Laboratory data

Task: give the experimental result for Fe1.9Ga1.1O4 (Fd-3m, spinel).
Answer: unit cell a = 8.377 Å

Q: What unit cell has been measured for TiP2?
A: b = 3.346 Å.

Task: give the experimental result for TlMnCl3 (Pm-3m, G0, cubic perovskite, 300 K).
Answer: unit cell a = 5.004 Å

Q: What unit cell has been measured for Y3Si5?
A: a = 3.84 Å.